Reported measurements

Al2O3 (ceramic, 99.7% alumina, bulk density 3.88 g/cm3, 473 K) by measurement -> thermal conductivity 20.9 W/(m K)
U (200 K) by measurement -> thermal conductivity 26 W/(m K)
BeO (ceramic, 99.5% BeO, 373 K) by measurement -> thermal conductivity 188 W/(m K)
TiC (ceramic, 298 K) by measurement -> thermal conductivity 25 W/(m K)
Ni (at unstated reference temperature, 300-400 K range) by measurement -> thermal conductivity 90.7 W/(m K)
BeO (1173 K) by measurement -> thermal conductivity 25 W/(m K)
NbC (Fm-3m, NaCl type, 298 K) by measurement -> thermal conductivity 14.2 W/(m K)
Si3N4 (ceramic, hot isostatically pressed, 4 wt% yttria additive, 298 K) by measurement -> thermal conductivity 38 W/(m K)